Experimental results

Tl2CO3 (shortest of several distances, for C-O) | experimental | bond length 1.24 Å
Cu2P2O7 (β, average, bridging O, for P-O) | experimental | bond length 1.54 Å
Ca2IP (for Ca-I) | experimental | bond length 3.389 Å
Ba1.14Mo8O16 (triclinic, Mo(2)-O(1'), distorted clusters, for Mo-O) | experimental | bond length 2.038 Å
Sc2Si2O7 (Fd-3m, pyrochlore-type, six equal Si-O in SiO6 octahedron, for Si-O) | experimental | bond length 1.761 Å
Ba2BiYO6 (Fm-3m, ordered perovskite, for Ba-O) | experimental | bond length 3.03 Å
Mg2SiO4 (Pnma, forsterite, Mg(1)-O(1) bond, for Mg-O, 1323 K) | experimental | bond length 2.114 Å
ZnSb2O4 (for Zn-O) | experimental | bond length 2.11 Å
OsSb2 (Pnnm, powder, marcasite, four of the six bonds, for Os-Sb) | experimental | bond length 2.639 Å
CsBr (Pm-3m, CsCl structure, for Cs-Br, 298 K) | experimental | bond length 3.7198 Å
TaH (for Ta-H) | experimental | bond length 1.901 Å
KTeF5 (Pbcm, shortest of the K-F distances, for K-F) | experimental | bond length 2.671 Å
MnS (tetrahedral form, zincblende or wurtzite, for Mn-S) | experimental | bond length 2.41 Å
PtO2 (Pnnm, powder, β, CaCl2 type, for Pt-O) | experimental | bond length 1.98 Å
KH3(SeO4)2 (Se-OH, O is H donor and metal-coordinated, for Se-O) | experimental | bond length 1.718 Å
RbHSeO4 (O half H donor, half acceptor (disordered H), for Se-O) | experimental | bond length 1.671 Å
CuCl2(H2O)2 (shortest bonds of distorted octahedron, for Cu-O) | experimental | bond length 1.96 Å
MgAl2O4 (Fd-3m, spinel, octahedral site, for Al-O, 293 K) | experimental | bond length 1.9257 Å
ZrS3 (P21/m, ZrSe3 type, monoclinic, shortest metal-anion distance, for Zr-S) | experimental | bond length 2.601 Å
Cu2Mg (Fd-3m, Cu2Mg type (C15), for Cu-Cu) | experimental | bond length 2.49 Å
KFe(MoO4)2 (P-3c1, for K-O) | experimental | bond length 2.844 Å
TiO2 (P42/mnm, rutile, shorter Ti-O bond, for Ti-O) | experimental | bond length 1.949 Å
Na5Zr2F13 (bridging F, for Zr-F) | experimental | bond length 2.1 Å
Fe7S8 (for Fe-S) | experimental | bond length 2.44 Å
Zn2Cu(AsO4)2 (P-1, stranskiite, square-planar Cu site, shorter distance, for Cu-O) | experimental | bond length 1.893 Å
Ca5In9Sn6 (P63/mmc, hexagonal, within In3 trimer, for In-In) | experimental | bond length 3.045 Å
TmFeO3 (Pnma, shortest rare earth-O distance, for Tm-O) | experimental | bond length 2.215 Å
NbSe3 (P21/m, NbSe3 type, monoclinic, Nb II-Se(5), prism base, for Nb-Se) | experimental | bond length 2.668 Å
Co2SiO4 (Imma, beta (modified spinel), mean, tetrahedron, for Si-O) | experimental | bond length 1.641 Å
Pb0.45Ca0.55Fe0.5Nb0.4Ta0.1O3 (ceramic, perovskite, mean over mixed Fe/Nb/Ta B site, for B-O) | experimental | bond length 1.9686 Å
PbO (β, yellow, orthorhombic, two shortest bonds, within chain, for Pb-O) | experimental | bond length 2.21 Å
Cs2Pt(CN)4(FHF)0.23 (I4/mcm, for Pt-Pt, 298 K) | experimental | bond length 2.872 Å